Researchers measured GaP (isoelectronic trap, for Zn-O pair) and found that its defect level below the conduction band is 0.3 eV.